ZrS3 (ZrSe3 type, E parallel to b, optical absorption, along b) was studied experimentally, and its smallest direct gap equals 2.56 eV.